Experimental results

[experimental] NbSe2I2 (monoclinic): monoclinic angle β = 112.26 °
[experimental] KAl3Si3O11 (powder, dehydroxylated muscovite, natural muscovite heated to 980 °C): monoclinic angle β = 95.755 °
[experimental] NbCl4 (monoclinic): monoclinic angle β = 134 °
[experimental] NaHSO4 (β, metastable, 273 K): monoclinic angle β = 99.49 °
[experimental] AsS (realgar): monoclinic angle β = 106.43 °
[experimental] CaAl2Fe4O10 (monoclinic, pseudocell): monoclinic angle β = 101 °
[experimental] PbAl2O4: monoclinic angle β = 118.6 °
[experimental] Cu3SmS3 (monoclinic): monoclinic angle β = 98 °